[measured] C (Fd-3m, diamond): Knoop hardness = 6500 kgf/mm²
[measured] Si3N4: Knoop hardness = 2600 kgf/mm²
[measured] B4C (500 g load): Knoop hardness = 2250 kgf/mm²
[measured] B4C (100 g load, primary boron carbide, random crystal orientation, 298 K): Knoop hardness = 2800 kgf/mm²
[measured] KCl (200 g load, along <110>): Knoop hardness = 7.2 kgf/mm²
[measured] CaB6 (120 g load): Knoop hardness = 3150 kgf/mm²
[measured] SiC (green SiC abrasive grit, 200 g load): Knoop hardness = 2837 kgf/mm²
[measured] WC (100 g load, approximate): Knoop hardness = 2100 kgf/mm²
[measured] NaCl: Knoop hardness = 20 kgf/mm²
[measured] B (amorphous, CVD fibre on tungsten core): Knoop hardness = 3200 kgf/mm²
[measured] WC (ceramic, 100 g load, 298 K): Knoop hardness = 2100 kgf/mm²
[measured] Al2O3 (ceramic, cutting tool ceramic, 298 K): Knoop hardness = 2100 kgf/mm²